Laboratory data

## KFe3(SO4)2(OH)6 (jarosite, synthetic)
Measured results
unit cell: c = 17.192 Å

## LaCoO3 (perovskite, cubic or pseudocubic perovskite cell)
Measured results
unit cell: a = 3.824 Å

## Li0.22(NH3)0.64TiS2 (powder, 3R)
Measured results
unit cell: a = 3.423 Å, c = 26.75 Å

## C27TaCl5 (stage 3 graphite intercalation compound, c-axis identity period (layer repeat))
Measured results
unit cell: c = 16.19 Å